FeSb2 (Pnnm, loellingite, 298 K) by measurement -> density 8.16 g/cm³
Au (native gold mineral) by measurement -> density 19.3 g/cm³
Na0.88Ca0.12Al1.12Si2.88O8 (albite) by measurement -> density 2.646 g/cm³
Mg3B7O13Cl (Pca21, β-boracite, calculated from unit cell) by measurement -> density 2.97 g/cm³
ReO3 (cubic, X-ray density, 293 K) by measurement -> density 7.424 g/cm³
Pb(HSeO3)2 (orthorhombic, calculated from X-ray cell) by measurement -> density 5.21 g/cm³
Na4BaTi2B2Si10O30 (C2/m, leucosphenite, calculated from X-ray cell) by measurement -> density 3.09 g/cm³
Ca3Al2Si3O12 (grossular garnet) by measurement -> density 3.63 g/cm³
Bi2O3 (Fm-3m, δ, defect fluorite type, 1023 K) by measurement -> density 8.51 g/cm³
CdGaInS4 (hexagonal, directly measured density) by measurement -> density 4.23 g/cm³
ZnSe (cubic, 298 K) by measurement -> density 5.262 g/cm³
PbF4 (I4/mmm) by measurement -> density 6.7 g/cm³
H2O (P42/nmc, ice VI, 98 K) by measurement -> density 1.31 g/cm³
Nb (Im-3m, bcc, 293 K) by measurement -> density 8.569 g/cm³
Th (Fm-3m, fcc, 293 K) by measurement -> density 11.7 g/cm³
Bi (298 K) by measurement -> density 9.92 g/cm³
CuMnO2 (C2/m, crednerite) by measurement -> density 5.34 g/cm³
N2H5Cl (solid, orthorhombic) by measurement -> density 1.5 g/cm³
As (α (grey)) by measurement -> density 5.73 g/cm³
CoSO4(H2O)7 by measurement -> density 2 g/cm³
MgTe (P63mc, wurtzite, calculated density) by measurement -> density 3.86 g/cm³
K14Al14Si14O56(H2O)28 (zeolite H (K-I), hexagonal) by measurement -> density 2.18 g/cm³
Cr2O3 (specific gravity) by measurement -> density 5.21 g/cm³
FeAl (ordered bcc) by measurement -> density 5.6 g/cm³
Ag2Pb5Sb6S15 (Pnma, owyheeite, calculated from X-ray cell) by measurement -> density 6.41 g/cm³
SiO2 (amorphous, film, thermally grown on Si) by measurement -> density 2.27 g/cm³
FeP (Pnma, MnP type, 298 K) by measurement -> density 6.07 g/cm³
Er (298 K) by measurement -> density 9.04 g/cm³
PdO by measurement -> density 8.31 g/cm³
W3Si (Pm-3n, cubic A15) by measurement -> density 16.2 g/cm³
Al2O3 (powder, approximate, native oxide, 293 K) by measurement -> density 4 g/cm³
Na2CrO4(H2O)10 (monoclinic) by measurement -> density 1.483 g/cm³